Values from experiment

formula, source, melting point [°C]
Sb, measured, 630
"CsBr (Pm-3m, CsCl type)", measured, 636
CsI, measured, 640
Se (grey), measured, 221
Ni3B, measured, 1155
"P2O5 (M-form (trigonal, volatile))", measured, 420
AsH3, measured, -117
Ag3PO4, measured, 849
KMnF3 (pyrohydrolysis excluded), measured, 973
LuCl3, measured, 895
CsICl2 (R-3m), measured, 230
MnB2, measured, 1988
XeF5AsF6, measured, 130.5
Sb2Te3 (rhombohedral), measured, 629
S (S∞ (polymeric chains)), measured, 104
Co2Al5 (incongruent), measured, 1180